Experimental results

Q: What Schottky barrier for electrons has been measured for GaN (film, n-type, effective zero-bias barrier, annealed at 60 C, with Ti)?
A: 250 meV.

Q: What Schottky barrier for electrons has been measured for MoS2 (multilayer flake transistor contacts, n-type, with Ni)?
A: 150 meV.

Q: What Schottky barrier for electrons has been measured for MoS2 (monolayer, flatband barrier, direct contact without hBN, with Co)?
A: 38 meV.

Task: give the experimental result for Si (n-type, scattering-theory analysis of yield, with Au, 165 K).
Answer: Schottky barrier for electrons 835 meV